{"formula": "CaF2 (film, epitaxial layer on Si)", "source": "measured", "unit cell": "a = 5.46 Å"}
{"formula": "Co0.3335Ni0.3335Zn0.333SiO3 (orthopyroxene)", "source": "measured", "unit cell": "a = 18.209 Å, b = 8.915 Å, c = 5.218 Å"}
{"formula": "Mg3B2(OH)6(PO4)2(H2O)6 (lünebergite)", "source": "measured", "unit cell": "a = 6.348 Å, b = 9.803 Å, c = 6.298 Å"}
{"formula": "Tb3CrS6 (orthorhombic)", "source": "measured", "unit cell": "a = 13.25 Å, b = 16.44 Å, c = 3.86 Å"}
{"formula": "Ag2CdGeS4 (wurtz-stannite, 300 K)", "source": "measured", "unit cell": "a = 8.044 Å, b = 6.849 Å, c = 6.593 Å"}
{"formula": "Cu2O(SeO3) (form II)", "source": "measured", "unit cell": "a = 6.987 Å, b = 5.953 Å, c = 8.429 Å"}
{"formula": "Co (α (hexagonal), 293 K)", "source": "measured", "unit cell": "a = 2.507 Å, c = 4.069 Å"}
{"formula": "Fe(BF4)2(H2O)6 (hexagonal)", "source": "measured", "unit cell": "a = 15.49 Å, c = 5.33 Å"}
{"formula": "K3Bi (Fm-3m, HT, BiF3 type, phase stable above 673 K)", "source": "measured", "unit cell": "a = 8.805 Å"}
{"formula": "K4Na4Al8Si8O32(H2O)10 (powder, amicite)", "source": "measured", "unit cell": "a = 10.237 Å"}
{"formula": "YBa2Cu3O7 (film, top layer, PLD on SrTiO3 at 802 C, cation disorder)", "source": "measured", "unit cell": "c = 11.691 Å"}
{"formula": "PdS (tetragonal)", "source": "measured", "unit cell": "a = 6.43 Å, c = 6.63 Å"}
{"formula": "YBe13 (Fm-3c, NaZn13 type)", "source": "measured", "unit cell": "a = 10.23 Å"}
{"formula": "SmCo4B (P6/mmm, CeCo4B type, 298 K)", "source": "measured", "unit cell": "c = 6.871 Å"}
{"formula": "In6Bi4Se9Te6", "source": "measured", "unit cell": "a = 4.19 Å, c = 29.85 Å"}
{"formula": "Ag2GeS3 (orthorhombic)", "source": "measured", "unit cell": "b = 7.079 Å"}